formula & method & refractive index \\
\hline
SiC (F-43m, at 498 nm, 3C) & experiment & 2.6916 \\
Al6Si2O13 (mullite, average over directions, visible) & experiment & 1.64 \\
Mg2CO3(OH)2(H2O)3 (at 589 nm, artinite) & experiment & 1.5 \\
SrTiO3 (at 550 nm) & experiment & 2.436 \\